Laboratory data

Experiment gives KNa2 (incongruent) a melting point of 6.6 °C. Experiments find that BaHCl (PbClF type) has a melting point of 850 °C. Experiments find that K2Mo6O19 (incongruent) has a melting point of 589 °C. Experiments find that Co (coarsely rounded value) has a melting point of 1500 °C. Experiment gives AgF2 a melting point of 690 °C. Experiments find that GeO2 (insoluble form) has a melting point of 1086 °C. Experiment gives TaF5 a melting point of 97 °C. Experiment gives NbN a melting point of 2204 °C. Experiment gives Li2BeF4 (66.7 LiF-33.3 BeF2 mol% salt, 7Li) a melting point of 459 °C. Experiments find that H2O (ice, air-saturated water) has a melting point of 0 °C. Experiment gives Al a melting point of 658 °C. Experiments find that Cu2FeGeSe4 (tetragonal) has a melting point of 780 °C. Experiment gives Pb5Cl(AsO4)3 (mimetite) a melting point of 1140 °C. Experiments find that CS2 has a melting point of -110 °C. Experiments find that NH4NO3 (solid) has a melting point of 170 °C. Experiment gives Na2CO3(H2O)10 a melting point of 32.5 °C. Experiment gives Se (hexagonal) a melting point of 220 °C. Experiment gives KI a melting point of 677 °C. Experiments find that Te has a melting point of 451 °C. Experiments find that Ni3Sn4 (monoclinic, incongruent) has a melting point of 795 °C. Experiment gives Na3GdCl6 (incongruent) a melting point of 486 °C. Experiment gives IrF6 (cubic) a melting point of 43.8 °C. Experiment gives Ca3MgSi2O8 (merwinite) a melting point of 1575 °C. Experiment gives S2N2 a melting point of 23 °C. Experiment gives TlCl3 (loses chlorine above 40 C) a melting point of 155 °C. Experiments find that Tl1.9Ba2CuO6 (orthorhombic Tl-2201, incongruent, in flowing oxygen) has a melting point of 930 °C. Experiment gives ThN (congruent) a melting point of 2790 °C. Experiments find that CaAl2O4 (approximate) has a melting point of 1605 °C. Experiments find that ScF3 has a melting point of 1552 °C. Experiments find that NbSi2 has a melting point of 1930 °C. Experiment gives NaAlSi3O8 (sodium feldspar, congruent) a melting point of 1118 °C. Experiment gives LuB6 (Pm-3m, cubic, CsCl type) a melting point of 2170 °C.